Values from experiment

Experiments find that Na8(OH)2(H2O)2Si6Al6O24 (P3, hydroxycancrinite) has a unit cell of a = 12.74 Å, c = 5.182 Å.

Experiments find that Bi4Ti3O12 has a unit cell of b = 5.449 Å, c = 32.84 Å.

Experiment gives La1.8Sr0.2CuO4 (tetragonal, nominal O4, 298 K) a unit cell of a = 3.777 Å, c = 13.231 Å.

Experiments find that TaC (Fm-3m, B1 (NaCl type)) has a unit cell of a = 4.453 Å.

Experiments find that PrRuO3 (orthorhombic perovskite, Pnma) has a unit cell of a = 5.834 Å, b = 7.748 Å, c = 5.379 Å.

Experiments find that CuMn2O4 (Fd-3m, spinel) has a unit cell of a = 8.34 Å.

Experiments find that InAs0.8Sb0.2 (cubic, melt-grown and zone refined) has a unit cell of a = 6.13 Å.

Experiment gives (NH4)3Fe(SO4)3 (R3c, pyracmonite, natural, minor K and Al) a unit cell of a = 15.217 Å, c = 8.932 Å.

Experiments find that ZnO (fully relaxed bulk) has a unit cell of c = 5.206 Å.

Experiment gives Zr0.8235Gd0.1765O1.91175 (Fm-3m, fluorite) a unit cell of a = 5.149 Å.

Experiment gives DyFeO3 (powder, orthorhombic perovskite, Pbnm setting) a unit cell of a = 5.309 Å, b = 5.603 Å, c = 7.633 Å.

Experiment gives TiS2 (along c) a unit cell of c = 5.696 Å.

Experiments find that Co2Ge4Tb3 (c-unique monoclinic setting B2/m) has a unit cell of a = 10.692 Å, b = 8.067 Å, c = 4.164 Å.

Experiments find that Mg2TiO4 (Fd-3m, powder, qandilite, 298 K) has a unit cell of a = 8.441 Å.

Experiment gives Pb4S3I2 (polycrystal, orthorhombic high-pressure phase) a unit cell of a = 8.129 Å, b = 15.561 Å, c = 8.182 Å.

Experiment gives UV3O10 a unit cell of a = 6.94 Å, b = 12.02 Å, c = 16.2 Å.

Experiments find that SmBi (Fm-3m, NaCl type) has a unit cell of a = 6.362 Å.

Experiment gives Mn3.5Sn0.5N (perovskite) a unit cell of a = 3.95 Å.

Experiments find that NH4Eu(SO4)2(H2O)4 has a unit cell of a = 6.568 Å, b = 18.833 Å, c = 8.727 Å.

Experiments find that Na2Np2O7 (orthorhombic) has a unit cell of a = 3.91 Å, b = 6.77 Å, c = 17.11 Å.

Experiments find that NH4H2PO4 (at the phase transition temperature, 147 K) has a unit cell of a = 7.471 Å, c = 7.537 Å.

Experiments find that ErNi7.9B2 (298 K) has a unit cell of a = 16.626 Å, b = 9.525 Å, c = 10.686 Å.

Experiments find that Rb3As (P63/mmc, Na3As type) has a unit cell of a = 6.057 Å, c = 10.73 Å.

Experiments find that Cu3PSe4 (enargite type) has a unit cell of c = 6.374 Å.

Experiment gives Ca3Ge(OH)6(SO4)2(H2O)3 (P-62c, schaurteite) a unit cell of a = 8.525 Å, c = 10.803 Å.

Experiments find that Mn3.25Ge (P63/mmc, Ni3Sn type) has a unit cell of a = 5.347 Å.

Experiments find that C (P63/mmc, hexagonal diamond, formed at about 130 kbar, above 1000 C) has a unit cell of a = 2.52 Å.

Experiments find that Na2Ca6Si4O15 has a unit cell of a = 5.525 Å, b = 17.413 Å, c = 14.489 Å.

Experiments find that Cu2ZnGeS4 (orthorhombic) has a unit cell of c = 6.189 Å.

Experiment gives Cu2Te (P6/mmm, weissite) a unit cell of a = 12.54 Å, c = 21.71 Å.

Experiments find that Li4C60 (body-centered monoclinic) has a unit cell of a = 9.326 Å, b = 9.048 Å, c = 15.033 Å.

Experiments find that TiSi2 (orthorhombic) has a unit cell of c = 8.54 Å.